Measured properties

CdS (unclamped, at 10 kHz, in the basal plane, 77 K) | lab-measured | static permittivity 8.5
BaTiO3 (typical value for poled transducer material) | lab-measured | static permittivity 1700
Pb0.4Ca0.6Fe0.5Ta0.5O3 (ceramic, at microwave frequency) | lab-measured | static permittivity 62
PbMg0.5Nb0.5O2.75 (ceramic, perovskite, at 1 kHz, relaxor, nominal composition, 323 K) | lab-measured | static permittivity 3540